[measured] Fe0.475Ti0.525 (Pm-3m, powder, CsCl type, Ti-rich limit of single-phase range, composition approximate, 293 K): unit cell = a = 2.978 Å
[measured] PbLu0.5Nb0.5O3 (monoclinic perovskite): unit cell = a = 4.152 Å
[measured] PbO2 (α (columbite)): unit cell = a = 4.977 Å, b = 5.948 Å, c = 5.444 Å
[measured] Mn2GeO4 (high-pressure form, orthorhombic): unit cell = a = 5.257 Å, b = 9.27 Å, c = 2.951 Å